Experimental results

| composition | superconducting temperature [K], lab-measured |
|---|---|
| YBa2Cu3O6.84 (zero resistance; oxygen content estimated from c-axis parameter) | 90 |
| KOs2O6 (β-pyrochlore) | 9.6 |
| V (bulk) | 5.4 |
| Pr(Rh0.85Ru0.15)4B4 (I41/acd, LuRu4B4 type) | 2.3 |
| Pb0.5Eu0.3Gd0.2Mo6S8 (Chevrel) | 14 |
| Ir0.91Se2 (Pa-3, pyrite, approximate, Ir-deficient, high-pressure synthesised) | 6.4 |
| NbN (film, 10 nm thick film, mean-field Tc from fluctuation fit) | 13 |
| PbMo6S6O2 | 12 |
| NbC0.87 (annealed at 1200-1400 K) | 8.6 |
| Ga (II′, metastable, after pressure of at least 35 kbar was removed) | 7.5 |
| SmBa2Cu3O6.95 (orthorhombic 123, approximate, value for the 123 family) | 90 |
| Pb | 7.2 |